When InP (298 K) is measured, the hole mass is 0.4 m_e.
Researchers measured GaP (heavy holes) and found that its hole mass is 0.54 m_e.
When In0.53Ga0.47As (heavy holes, 300 K) is measured, the hole mass is 0.56 m_e.
When Ge (diamond structure, heavy holes) is measured, the hole mass is 0.33 m_e.
Researchers measured Si (mean value) and found that its hole mass is 0.57 m_e.
Researchers measured Ga0.28In0.72Sb (polycrystal, 300 K) and found that its hole mass is 0.2 m_e.
When As2Te3 is measured, the hole mass is 0.5 m_e.
When SiC (α, wurtzite) is measured, the hole mass is 1 m_e.